Reported measurements

According to lab measurements, Al2O3 (R-3c, corundum, 298 K) has a formation enthalpy of -1675.7 kJ/mol.
In the laboratory, Dy2O3 (C-type, 298.15 K) shows a formation enthalpy of -1863 kJ/mol.
According to lab measurements, AgF2 has a formation enthalpy of -365.44 kJ/mol.
In the laboratory, Mg2SiO4 (Pnma, olivine, 298.15 K) shows a formation enthalpy of -2170.4 kJ/mol.
According to lab measurements, MoCl3 has a formation enthalpy of -403.3 kJ/mol.
According to lab measurements, UO3 (orthorhombic) has a formation enthalpy of -1263.6 kJ/mol.
According to lab measurements, TiN (Fm-3m, NaCl type) has a formation enthalpy of -338.1 kJ/mol.
According to lab measurements, Ba(OH)2 (orthorhombic) has a formation enthalpy of -943 kJ/mol.
According to lab measurements, Ca3Sb2 (La2O3 type (D5_2), 298 K) has a formation enthalpy of -728 kJ/mol.
According to lab measurements, Cu2O (298 K) has a formation enthalpy of -167.4 kJ/mol.
In the laboratory, TaN (298 K) shows a formation enthalpy of -252.4 kJ/mol.
According to lab measurements, CrN (298 K) has a formation enthalpy of -117.6 kJ/mol.
In the laboratory, CaSiO3 (pseudowollastonite, 298.15 K) shows a formation enthalpy of -1627.6 kJ/mol.
In the laboratory, Gd2W2O9 (298 K) shows a formation enthalpy of -3795 kJ/mol.
According to lab measurements, LiBr (298 K) has a formation enthalpy of -348.9 kJ/mol.
In the laboratory, ScBr3 (298 K) shows a formation enthalpy of -799 kJ/mol.